CdO (9.1e+18 carriers per cm³, degenerate n-type, photocurrent quantum efficiency) | measured | smallest direct gap 2.18 eV
PbSe (Fm-3m, rocksalt, 300 K) | measured | smallest direct gap 0.29 eV
K0.83Fe1.53Se2 (rough value from extrapolation, infrared optical conductivity, in the basal plane) | measured | smallest direct gap 0.37 eV
GaS (hexagonal layered) | measured | smallest direct gap 3.1 eV
CaO (Fm-3m, NaCl structure, at X, 2 K) | measured | smallest direct gap 6.88 eV
FeSi2 (Cmce, film, β, direct transition at Y point, film on Si, photoreflectance, 77 K) | measured | smallest direct gap 0.92 eV
Cu3N (film, direct Tauc gap, N-rich film sputtered in N2+Ar at 3.5 Pa, surface oxidised, transmission) | measured | smallest direct gap 1.77 eV
Si (at zone centre, approximate) | measured | smallest direct gap 3.5 eV
Ga2O3 (C2/m, β, ARPES) | measured | smallest direct gap 4.9 eV
CaTiO3 (film, polycrystalline film, low-energy EELS) | measured | smallest direct gap 4.38 eV
As2S3 (absorption) | measured | smallest direct gap 2.8 eV
SbSI (E perpendicular to c, absorption edge, in the basal plane) | measured | smallest direct gap 1.97 eV
AlAs (Γ point) | measured | smallest direct gap 3.13 eV
AlP (F-43m, zincblende, 298 K) | measured | smallest direct gap 3.62 eV
Ag0.2In1.8Te2.8 (298 K) | measured | smallest direct gap 1.04 eV
C (Fd-3m, diamond) | measured | smallest direct gap 7.3 eV
GaP (298 K) | measured | smallest direct gap 2.65 eV
Si (approximate value) | measured | smallest direct gap 3.5 eV
Si (crystalline silicon, E0' transition) | measured | smallest direct gap 3.35 eV
WS2 (3R, A exciton transition energy, exciton binding not added, 77 K) | measured | smallest direct gap 2.06 eV
C (Fd-3m, diamond, approximate, optical spectrum threshold) | measured | smallest direct gap 7.0 eV
Si (approximate value) | measured | smallest direct gap 3.4 eV
CdIn2Se4 (I-4, β, absorption edge) | measured | smallest direct gap 1.49 eV
TiO2 (P42/mnm, rutile) | measured | smallest direct gap 3.2 eV
FeSi2 (film, β, direct transition at Y point, photoreflectance, 77 K) | measured | smallest direct gap 0.92 eV
WSe2 (A exciton transition energy, exciton binding not added, piezoreflectance, 300 K) | measured | smallest direct gap 1.63 eV
GaS (E0 reflection peak at zone centre, possibly excitonic, same for both polarizations, reflection peak, 298 K) | measured | smallest direct gap 2.83 eV
Al0.35Ga0.15In0.5P (film, disordered alloy, on GaAs, photoreflectance, 12 K) | measured | smallest direct gap 2.45 eV
GaS (peak position, possibly excitonic, reflection peak, 298 K) | measured | smallest direct gap 2.83 eV
InSe (rhombohedral) | measured | smallest direct gap 1.35 eV
FeSi2 (β, optical measurements, 298 K) | measured | smallest direct gap 0.85 eV
FeSi2 (film, β, direct, extrapolated to 0 K, optical absorption, 0 K) | measured | smallest direct gap 0.92 eV